Values from experiment

Nb2O5 (Pbam, T, along needle axis) by measurement -> static permittivity 180
TiO2 (ceramic, at 6 GHz, ±5%, commercial grade) by measurement -> static permittivity 96
Ba0.8Pb0.12Ca0.08TiO3 (ceramic, poled, along poling axis, clamped (constant strain)) by measurement -> static permittivity 350
ZnSe by measurement -> static permittivity 8.6
Sm2Ba0.5Sr0.5ZnO5 (ceramic, at 8.1 GHz) by measurement -> static permittivity 25
ZnO (P63mc, wurtzite, from infrared, 298 K) by measurement -> static permittivity 8.2
KAlSi3O8 (orthoclase (adularia), radio frequency, along a) by measurement -> static permittivity 5.5
PbZr0.5Ti0.5O3 (film, 1 kHz-1 MHz, low field) by measurement -> static permittivity 1200
YIn0.7Fe0.3O3 (hexagonal, relaxor composition, 298 K) by measurement -> static permittivity 1000
CuCl (cubic, unclamped) by measurement -> static permittivity 8.5
ZnO (clamped (constant strain), along c) by measurement -> static permittivity 8.8
KCl0.47Br0.53 (298 K) by measurement -> static permittivity 5
KH2PO4 (constant strain (clamped), in the basal plane) by measurement -> static permittivity 44
Ba2DyZrO5.5 (Fm-3m, at 1 MHz) by measurement -> static permittivity 14
BeO (ceramic, 99.8% purity) by measurement -> static permittivity 7.4
PbZr0.52Ti0.48O3 (film, DC magnetron sputtered film) by measurement -> static permittivity 820